composition	bond length (experimental) [Å]
K3B3O6 (to shared (ring) oxygen atoms of B3O6 ring, for B-O)	1.38
ZnF2(Pb5(CrO4)3SiO4)2 (P-1, hemihedrite, Zn-O(14), two bonds, for Zn-O)	2.09
HoBa2Cu3O7 (Pmmm, orthorhombic, rare earth to O(3) bond, for Ho-O)	2.391
YBa2Cu3O7 (Pmmm, orthorhombic, for Cu-O, 298 K)	1.94
CsBi4Te6 (for Bi-Bi)	3.238
Mg2SiO4 (Pnma, forsterite, Mg1-O2, two bonds, for Mg-O)	2.074
CuGaO2 (R-3m, delafossite, for Cu-O)	1.848
YB4 (P4/mbm, UB4 type, B(1)-B(1)', inter-octahedral along c, for B-B)	1.629
Tb2O3 (Ia-3, Tl2O3 type, for Tb-O)	2.25
BN (hexagonal (α), for B-N, in the basal plane)	1.446
TaS3 (P21/m, monoclinic, shortest metal-anion distance, for Ta-S)	2.462
(H3O)2SO4 (C2/c, S(1)-O(2), for S-O, 83 K)	1.478
Ti2AlC (211 MAX phase, for Ti-Al, 400 K)	2.855
Pr (Fm-3m, ccp, for Pr-Pr, 298 K)	3.632
NH4ClO3 (R3m, KBrO3 type, for Cl-O)	1.45
KrF2 (solid, intramolecular bond in molecular crystal, for Kr-F)	1.894
Na3H5(SeO4)4 (Se-OH, H(HSeO4)2 unit or H2SeO4, for Se-O)	1.692
P4S10 (P-1, average, S bridging two P atoms, for P-S)	2.09
Ag3AsS3 (proustite, longer of two short Ag-S bonds, for Ag-S)	2.45
As4S3 (dimorphite, for As-S)	2.21
Ag2Te (antifluorite, for Ag-Te)	2.846
Cr2F5 (Cr(II) site, shortest pair, for Cr-F)	1.955
TbN (Fm-3m, rocksalt, for Tb-N)	2.4665
ZrCl3 (for Zr-Cl)	2.54
La (P63/mmc, hcp, for La-La, 298 K)	3.739
LiNd(PO3)4 (C2/c, monoclinic, average, 8-coordinate Nd, for Nd-O)	2.46
Na4SnS4 (P-421c, tetragonal, for Sn-S)	2.39
Li2S (for Li-S)	2.472
CuAlO2 (R-3m, delafossite, for Al-O)	1.91
YBa2Cu4O8 (Cmmm, Y-124, Y-O2 bond, four equal, for Y-O)	2.4
TiO2 (I41/amd, anatase, shorter of two Ti-O distances, for Ti-O, 298 K)	1.9338
SrUO4 (Pbcm, β, orthorhombic, shortest U-O bond, for U-O)	1.886